{"formula": "HI(H2O)4", "source": "measured", "melting point [°C]": -36.5}
{"formula": "FSO2OF", "source": "measured", "melting point [°C]": -158}
{"formula": "HfB2", "source": "measured", "melting point [°C]": 3335}
{"formula": "Na2Cr2O7", "source": "measured", "melting point [°C]": 356.7}
{"formula": "NH4SnCl3", "source": "measured", "melting point [°C]": 206}
{"formula": "V0.3Cr0.7 (minimum melting point of the solid solution series)", "source": "measured", "melting point [°C]": 1750}
{"formula": "BaB6 (cubic)", "source": "measured", "melting point [°C]": 2070}
{"formula": "SiO2 (β-cristobalite)", "source": "measured", "melting point [°C]": 1727}
{"formula": "Na2PtCl4(H2O)4", "source": "measured", "melting point [°C]": 100}
{"formula": "Ca11Si4O18F2 (incongruent)", "source": "measured", "melting point [°C]": 1170}
{"formula": "UB2C (congruent)", "source": "measured", "melting point [°C]": 2282}
{"formula": "N2H4(H3PO3)2", "source": "measured", "melting point [°C]": 82}
{"formula": "Re", "source": "measured", "melting point [°C]": 3172}
{"formula": "Gd2O3", "source": "measured", "melting point [°C]": 2350}
{"formula": "BiBr3", "source": "measured", "melting point [°C]": 220.4}
{"formula": "Al2O3 (R-3c, sapphire, doped with 0.1 wt% Ti)", "source": "measured", "melting point [°C]": 2050}
{"formula": "NH4CN (above the 1 atm sublimation temperature)", "source": "measured", "melting point [°C]": 35.9}
{"formula": "KSCN (approximate)", "source": "measured", "melting point [°C]": 173}
{"formula": "Al", "source": "measured", "melting point [°C]": 659.4}
{"formula": "MgCl2(H2O)12 (congruent melting of hydrate)", "source": "measured", "melting point [°C]": -16.4}
{"formula": "AsH3", "source": "measured", "melting point [°C]": -116.3}
{"formula": "Ga2S3", "source": "measured", "melting point [°C]": 1090}
{"formula": "K2Si2O5", "source": "measured", "melting point [°C]": 1035}
{"formula": "OsO4 (white form)", "source": "measured", "melting point [°C]": 41.8}